Values from experiment

Measurements on Ru (298 K) yield a resistivity of 7.5 μΩ cm.

By experiment, one obtains for Tb (α, along a, 298 K) a resistivity of 123.5 μΩ cm.

Measurements on Pt0.744Ir0.252Ru0.004 yield a resistivity of 33 μΩ cm.

Measurements on Al (film, lowest reported thin-film value, 295 K) yield a resistivity of 2.7 μΩ cm.